{"formula": "KI (Fm-3m, NaCl structure)", "source": "lab-measured", "zone-centre LO phonon [cm⁻¹]": 138}